Experimental results

Experiments find that AsI3 (R-3, indirect, optical absorption, 90 K) has a band gap of 2.31 eV. Experiments find that HfO2 (approximate, reported values vary) has a band gap of 6.0 eV. Experiment gives ZnS (F-43m, zinc-blende, direct, optical absorption, 298 K) a band gap of 3.67 eV. Experiment gives InP (F-43m, zinc blende, 300 K) a band gap of 1.34 eV.